Laboratory data

In the laboratory, SiO2 (at 193 nm, quartz, in the basal plane, 291 K) shows a refractive index of 1.7.
According to lab measurements, ZnS (at 589 nm, in the basal plane) has a refractive index of 2.4.
According to lab measurements, TlClO4 (Pnma, at 589 nm, orthorhombic (H2 type), middle principal value) has a refractive index of 1.6.
According to lab measurements, InAs (F-43m, zinc blende) has a refractive index of 3.2.